Measured properties

Q: What unit cell has been measured for Co2MnSn (Fm-3m, film, L2_1 Heusler, 100 nm film, (110) textured, on Au seed layer)?
A: a = 6.001 Å.

Q: What unit cell has been measured for Tl2Mo6Se6 (hexagonal)?
A: a = 8.94 Å, c = 4.5 Å.